For Zr3Bi, the forbidden gap is zero. ZrRuAs is a metal, with no forbidden gap. Consider Zr3N4 (I-43d), which has a forbidden gap of around 1.6 eV. What is the forbidden gap of ZrRhSi? It has none, as it is a metal. Take the forbidden gap of zirconium disulfide (ZrS2) to be 1.68 eV. The forbidden gap of GaZr2 is 0 eV, as it is metallic.